Experimental results

composition, source, refractive index
"NaMg2CrSi3O10 (at 589 nm, krinovite, middle principal value)", measured, 1.725
"NaCl (at 546.1 nm, rock salt, 293 K)", measured, 1.5474
"Al2O3 (at 589 nm, sapphire, greatest principal value)", measured, 1.768
"TiO2 (I41/amd, anatase, mean index, visible light)", measured, 2.52
"(K2S5O6)2(H2O)3 (at 589 nm, middle principal value, 298 K)", measured, 1.63
"ZnO (at 436 nm, along c, 293 K)", measured, 2.151
V (at 729 nm), measured, 2.52
Ca2Nb2O7 (least principal value), measured, 1.97
"H7KCa2(PO4)4(H2O)2 (at 589 nm, greatest principal value)", measured, 1.545
"SiO2 (amorphous, silica glass)", measured, 1.458
"LiLuF4 (I41/a, at 1000 nm, in the basal plane)", measured, 1.46
"CaZrAl9O15(BO3) (at 589 nm, painite, along c)", measured, 1.788